Experimental results

Q: What heat capacity has been measured for Pt (mean over the temperature range, 273 to 373 K)?
A: 26.4 J/(mol K).

Task: give the experimental result for NiTe1.1 (298.82 K).
Answer: heat capacity 54.31 J/(mol K)

Q: What heat capacity has been measured for ZnTe (300 K)?
A: 50.2 J/(mol K).

Task: give the experimental result for ReO2 (298 K).
Answer: heat capacity 54.4 J/(mol K)

Q: What heat capacity has been measured for VC (Fm-3m, B1, 298 K)?
A: 33.35 J/(mol K).

Task: give the experimental result for SiO2 (amorphous, normal conditions).
Answer: heat capacity 43.8 J/(mol K)

Q: What heat capacity has been measured for Co (300 K)?
A: 24.83 J/(mol K).

Task: give the experimental result for Cu2O (300 K).
Answer: heat capacity 62.67 J/(mol K)

Task: give the experimental result for InAs (298 K).
Answer: heat capacity 48 J/(mol K)

Q: What heat capacity has been measured for NiFe2O4 (inverse spinel, 300 K)?
A: 146.3 J/(mol K).

Q: What heat capacity has been measured for Sr(NO3)2 (298 K)?
A: 150 J/(mol K).

Task: give the experimental result for K (273 to 329 K).
Answer: heat capacity 30.9 J/(mol K)